Values from experiment

La2CuO4 (stoichiometric compound, Mott insulator) by measurement -> magnetic order antiferromagnetic
FePO4 (α) by measurement -> magnetic order antiferromagnetic
Tb5Si3Ge (Pnma, orthorhombic Gd5Si4 type) by measurement -> magnetic order ferromagnetic
Dy (P63/mmc, hcp, below 87 K; helical between 87 and 179 K) by measurement -> magnetic order ferromagnetic
GdAuSn (P63/mmc, CaIn2 type) by measurement -> magnetic order antiferromagnetic
Mn2SnS4 by measurement -> magnetic order antiferromagnetic
La0.6Pb0.4MnO3 (perovskite) by measurement -> magnetic order ferromagnetic
FeBr2 by measurement -> magnetic order antiferromagnetic
EuTe4 (film, epitaxial MBE film on Si(100), 5000 Oe in plane) by measurement -> magnetic order antiferromagnetic
Na2NiCoF7 (weberite type) by measurement -> magnetic order ferrimagnetic
LaFeO3 (Pnma, weak ferromagnetic moment) by measurement -> magnetic order antiferromagnetic
(Bi0.92Mn0.08)2Se3 (film) by measurement -> magnetic order ferromagnetic